Laboratory data

Experiments find that ZnTe (zincblende) has a band gap of 2.2 eV.
Experiment gives AlSb (indirect, 0 K) a band gap of 1.75 eV.
Experiment gives InP (direct, 0 K) a band gap of 1.42 eV.
Experiment gives Ag3CuS2 (I41/amd, jalpaite, direct, 298 K) a band gap of 1.05 eV.
Experiment gives HfO2 (approximate) a band gap of 5.8 eV.
Experiment gives TlGaSnSe4 (monoclinic) a band gap of 1.95 eV.
Experiments find that InSb has a band gap of 0.23 eV.
Experiment gives In0.66Ga0.34As (film, direct, relaxed layer, E0 from critical-point fit, spectral ellipsometry, 298 K) a band gap of 0.61 eV.